Reported measurements

Task: give the experimental result for Al (for Au, 642 to 928 K).
Answer: activation energy of diffusion 116 kJ/mol

Q: What activation energy of diffusion has been measured for Fe3O4 (for Fe, 1023 to 1273 K)?
A: 230.3 kJ/mol.